Reported measurements

Experiments find that Pb(Mg0.3667Nb0.5333W0.1)O3 (ceramic, relaxor, room-temperature value, 298 K) has a static permittivity of 2300.